Values from experiment

Ta2O5 (orthorhombic) by measurement -> density 8.27 g/cm³
Fe (electrolytic) by measurement -> density 7.9 g/cm³
YbB66 (cubic, theoretical density) by measurement -> density 2.75 g/cm³
Hg3O2SO4 (P3121) by measurement -> density 8.41 g/cm³
Cu0.8861Mn0.1139 (290 K) by measurement -> density 8.5127 g/cm³
Cu (polycrystal, cold-rolled) by measurement -> density 8.9 g/cm³
ZrSiO4 (I41/amd, zircon) by measurement -> density 4.68 g/cm³
MgO (face-centered cubic) by measurement -> density 3.58 g/cm³
Pd (initial density of shock-test samples) by measurement -> density 11.95 g/cm³
SrCu2O2 (I41/amd, X-ray density) by measurement -> density 5.54 g/cm³
NaCN (Fm-3m, cubic, NaCl type (NaCN I), 353 K) by measurement -> density 1.582 g/cm³
Ag5.6Hg1.2GeSe6 (γ-phase, orthorhombic, calculated from X-ray data) by measurement -> density 7.172 g/cm³
NiSO4(H2O)6 (P41212, retgersite, calculated from X-ray cell) by measurement -> density 2.075 g/cm³
Sr2FeGe2OS6 (tetragonal, calculated from lattice parameters, 100 K) by measurement -> density 3.561 g/cm³
W (bcc) by measurement -> density 19.35 g/cm³
Bi2Te2S (tetradymite, specific gravity of mineral) by measurement -> density 7.4 g/cm³